Values from experiment

According to lab measurements, SrO (for Sr, 1723 to 1873 K) has an activation energy of diffusion of 4.61 eV.
In the laboratory, Ge (for Ga, 873 to 1173 K) shows an activation energy of diffusion of 3.1 eV.
In the laboratory, SiO2 (amorphous, film, dry oxide, low-dose implanted B, for B, 1323 to 1473 K) shows an activation energy of diffusion of 5.136 eV.
According to lab measurements, GaAs (for Cr, 973 to 1173 K) has an activation energy of diffusion of 1.7 eV.
In the laboratory, Ag0.70Zn0.30 (for Ag) shows an activation energy of diffusion of 1.56 eV.
According to lab measurements, ZnS (hexagonal, 0.5 atm S2 vapor, 45 deg from c axis, may have partly transformed to zinc blende, for S, 973 to 1164 K) has an activation energy of diffusion of 3.4 eV.
In the laboratory, Mg2SiO4 (buffer not determined, for Mg, 1217 to 1676 K) shows an activation energy of diffusion of 3.72 eV.
According to lab measurements, Si (for In) has an activation energy of diffusion of 3.63 eV.